Reported measurements

BaF2 (cubic) by measurement -> unit cell a = 6.199 Å
BaO (Fm-3m, powder, rock salt, 300 K) by measurement -> unit cell a = 5.536 Å
ZnAs2 (monoclinic) by measurement -> unit cell a = 9.287 Å, b = 7.691 Å, c = 8.01 Å
LiMgAs (F-43m, MgAgAs type) by measurement -> unit cell a = 6.181 Å
HfSSe (P-3m1, CdI2 type) by measurement -> unit cell c = 6.006 Å
Zn(OH)1.5F0.5 (CdI2 type) by measurement -> unit cell a = 3.19 Å, c = 4.65 Å
AgZn (Pm-3m, β, CsCl type) by measurement -> unit cell a = 3.15 Å
LiNiPO4 by measurement -> unit cell a = 10.03 Å, b = 5.85 Å, c = 4.68 Å
Ga6Pu (P4/nbm, Ga6Pu type) by measurement -> unit cell a = 5.942 Å, c = 7.617 Å
LaAlO3 (Pm-3m, perovskite) by measurement -> unit cell a = 3.778 Å
SrMo6Se8 (R-3, rhombohedral, hexagonal axes) by measurement -> unit cell a = 9.51 Å, c = 12.07 Å
InAlCdO4 (R-3m, (1,1)-type) by measurement -> unit cell a = 3.321 Å
Sr(Mg0.33Ta0.67)O3 (hexagonal ordered perovskite, Ba(Sr0.33Ta0.67)O3 structure) by measurement -> unit cell a = 5.652 Å, c = 6.951 Å
In2S3 (defect spinel) by measurement -> unit cell a = 10.79 Å
BN (R3m, rhombohedral) by measurement -> unit cell c = 9.962 Å
HgBa2Ca3Cu4O10 (Hg-1234, as-prepared, overdoped, excess oxygen) by measurement -> unit cell a = 3.849 Å, c = 19.001 Å